Measured properties

Bi (room temperature or 0-100 C mean) by measurement -> heat capacity 26 J/(mol K)
Dy2O3 (C-type, 298.15 K) by measurement -> heat capacity 115 J/(mol K)
Al6Si2O13 (298 K) by measurement -> heat capacity 325 J/(mol K)
Ca (mean over 0-100 C, 273 to 373 K) by measurement -> heat capacity 25 J/(mol K)
Li (mean over range, 273 to 292 K) by measurement -> heat capacity 24 J/(mol K)
Ni (commercially pure nickel (Ni 200), 299 K) by measurement -> heat capacity 27 J/(mol K)
Mg(NO3)2(H2O)6 by measurement -> heat capacity 400 J/(mol K)
Al2S3 (298 K) by measurement -> heat capacity 105 J/(mol K)
Gd2O3 (298.15 K) by measurement -> heat capacity 107 J/(mol K)
CaO (mean over 0-100 C, 273 to 373 K) by measurement -> heat capacity 42 J/(mol K)
Ag6In4.4Sb61Te28.6 (film, crystalline) by measurement -> heat capacity 2570 J/(mol K)
NaOH (298 K) by measurement -> heat capacity 60 J/(mol K)
Cr (mean over 0 to 100 C, 273 to 373 K) by measurement -> heat capacity 24 J/(mol K)
V (Im-3m, bcc, 293 to 373 K) by measurement -> heat capacity 26 J/(mol K)
LiBr (298 K) by measurement -> heat capacity 52 J/(mol K)
In (mean over temperature range, 273 to 373 K) by measurement -> heat capacity 27 J/(mol K)